According to lab measurements, NH4NO3 (orthorhombic, G0_11) has a unit cell of a = 5.45 Å, b = 5.75 Å, c = 4.96 Å.
In the laboratory, PtF4 (powder, monoclinic, unique axis c, gamma 92.02 deg) shows a unit cell of a = 6.68 Å, b = 6.68 Å, c = 5.71 Å.
In the laboratory, K2Zn(CN)4 (Fd-3m, spinel) shows a unit cell of a = 12.5 Å.
According to lab measurements, Ca(UO2)2(SiO3OH)2(H2O)5 (uranophane) has a unit cell of b = 7 Å.
According to lab measurements, HgBa2Ca3Cu4O10 (Hg-1234, as-prepared, overdoped, excess oxygen) has a unit cell of a = 3.85 Å, c = 19 Å.
In the laboratory, V7Al45 (V7Al45 type) shows a unit cell of a = 25.6 Å, b = 7.62 Å, c = 11.08 Å.
In the laboratory, As2Te3 (R3m, powder, β, metastable form) shows a unit cell of a = 4.06 Å, c = 29.59 Å.
According to lab measurements, Ni49Mn30Ga21 (Fm-3m, L2_1, austenite, above room temperature) has a unit cell of a = 5.81 Å.
According to lab measurements, Na2(B(CN)3)(NH3)3 (orthorhombic, 110 K) has a unit cell of a = 7.99 Å, b = 10.63 Å, c = 11.53 Å.
In the laboratory, KYO2 (R-3m, α-NaFeO2 type) shows a unit cell of a = 3.47 Å, c = 18.6 Å.
In the laboratory, Al2SiO5 (sillimanite) shows a unit cell of a = 7.49 Å, b = 7.67 Å, c = 5.77 Å.
In the laboratory, Ni13P3Sn8 (powder, T4, triclinic Ni13P3Sn8 type) shows a unit cell of c = 13.2 Å.
According to lab measurements, Mn8O10Cl3 (I4/mmm, tetragonal) has a unit cell of a = 9.29 Å, c = 13.03 Å.
In the laboratory, AcF3 (tysonite) shows a unit cell of c = 7.53 Å.
In the laboratory, Ti (P6/mmm, ω, high-pressure phase retained at atmospheric pressure, 298 K) shows a unit cell of a = 4.62 Å, c = 2.81 Å.
In the laboratory, EuSe (Fm-3m, film, rock salt) shows a unit cell of a = 6.2 Å.
In the laboratory, Rb2PdBr6 (Fm-3m, K2PtCl6 type, cubic) shows a unit cell of a = 10.38 Å.
According to lab measurements, CaAl2Si2O7(OH)2(H2O) (lawsonite, orthorhombic) has a unit cell of a = 8.79 Å, b = 5.84 Å, c = 13.12 Å.
According to lab measurements, CsCl (Pm-3m, CsCl type) has a unit cell of a = 4.12 Å.
In the laboratory, YSr2Cu2GaO7 (153 K) shows a unit cell of a = 22.71 Å, b = 5.48 Å, c = 5.39 Å.
In the laboratory, UO2(NO3)2(H2O)6 shows a unit cell of a = 13.15 Å.
According to lab measurements, Cr3B4 (D7b, orthorhombic) has a unit cell of a = 2.98 Å, b = 13.02 Å, c = 2.95 Å.
In the laboratory, YbGaFeO4 (R-3m, (1,1)-type) shows a unit cell of a = 3.45 Å, c = 25.18 Å.
In the laboratory, GdFe4P12 (Im-3, filled skutterudite) shows a unit cell of a = 7.79 Å.